formula, source, magnetic order
"Mn4.85Fe0.15Ge3 (P63/mcm, polycrystal, D8_8 type)", lab-measured, ferromagnetic
"Dy3Al5O12 (garnet, noncollinear, multisublattice)", lab-measured, antiferromagnetic
"LaCo13 (Fm-3c, NaZn13 type)", lab-measured, ferromagnetic
CaCrO3 (perovskite), lab-measured, antiferromagnetic
"CeS (Fm-3m, rock-salt, type II)", lab-measured, antiferromagnetic
Tb2O2SO4 (powder), lab-measured, antiferromagnetic
"Pr0.6Ca0.4MnO3 (pseudo-CE-type, spins canted along c)", lab-measured, antiferromagnetic
Gd2Fe14BH4.4, lab-measured, ferrimagnetic